Experimental results

As measured, NaMnF4 (monoclinic, 298 K) is found to have a monoclinic angle β of 108.07 °.
NaLa(SeO3)2 was studied experimentally, and its monoclinic angle β equals 101.51 °.
FeH2P3O10 (P21/c setting) was studied experimentally, and its monoclinic angle β equals 112.68 °.
Yb2O2SO4 (powder) was studied experimentally, and its monoclinic angle β equals 107.52 °.